Measured properties

compound	unit cell (measured)
(SmS)1.25TiS2 (SmS (Q) subcell of misfit layer compound, a-unique setting)	a = 5.494 Å, b = 5.818 Å, c = 10.991 Å
SrTiO3 (film, laser-ablated strained film on (100) LaAlO3, annealed 1100 °C in oxygen)	a = 3.903 Å, b = 3.909 Å, c = 3.905 Å
GdAu2Si2 (I4/mmm, powder, ThCr2Si2 type)	a = 4.243 Å
FeAlPO5 (monoclinic)	b = 10.528 Å
SbV3 (Pm-3n, A15)	a = 4.932 Å
Co0.3NbS2 (two NbS2 sandwiches per cell, intercalated)	c = 11.93 Å
La0.75Gd0.25Ba2Cu3O7 (powder, sintered at 800 C, impurity phases present)	a = 3.907 Å, b = 3.923 Å, c = 11.849 Å
ZnO (P63mc, film, wurtzite, Al-doped, on Al2O3, deposited at 600 C, 300 K)	c = 5.21 Å
Pr5Ni6In11	a = 14.579 Å, b = 14.579 Å, c = 4.4 Å
MgKP3O9 (benitoite type)	a = 6.605 Å, c = 9.772 Å
Co1.8Mg0.2SnO4 (Fd-3m, spinel)	a = 8.643 Å
CeVO4 (I41/amd, powder, zircon, 300 K)	a = 7.402 Å, c = 6.498 Å
In0.5Li1.5Mo6Se6 (M2Mo6X6 type, hexagonal)	a = 8.57 Å, c = 4.49 Å
NiTi (monoclinic 2H martensite)	c = 4.622 Å
SnB4O7 (β)	a = 10.864 Å, b = 4.448 Å, c = 4.24 Å
CsUF6 (R-3, rhombohedral)	a = 8.021 Å, c = 8.43 Å
Ba3Zn6(TeO6)(Si2O7)2 (monoclinic)	a = 15.975 Å, b = 11.505 Å, c = 5.142 Å
Tm (hcp)	a = 3.538 Å, c = 5.555 Å
PrClH0.95 (R-3m, ZrBr type)	a = 3.995 Å, c = 27.561 Å
AgTlPbAs2S5 (hatchite, triclinic cell)	a = 9.27 Å, b = 7.81 Å, c = 8.01 Å
FeUC2	a = 4.942 Å, c = 7.45 Å
Eu2Sn2O7 (Fd-3m, pyrochlore)	a = 10.474 Å
CuTiGe	a = 6.275 Å, b = 3.818 Å, c = 7.278 Å
Hg(CNO)2 (fulminate, orthorhombic, 298 K)	c = 10.43 Å
Ba2SnTe5 (monoclinic)	a = 9.679 Å, b = 13.17 Å, c = 27.596 Å
Pb5(PO4)3Cl (apatite)	a = 9.99 Å, c = 7.34 Å
Sr(Sr0.5Re0.5)O3 (tetragonal)	a = 8.41 Å, c = 8.13 Å
CaY2S4 (Yb3S4 type, low-temperature modification)	a = 12.98 Å, b = 13.11 Å, c = 3.88 Å
NbN (δ, cubic)	a = 4.39 Å
HoAlO3	a = 5.182 Å, b = 5.324 Å, c = 7.37 Å
CaB2Si2O8 (powder, danburite, 298 K)	a = 8.042 Å, b = 7.731 Å, c = 8.761 Å
FeTiO3 (R-3, ilmenite)	a = 5.083 Å, c = 14.04 Å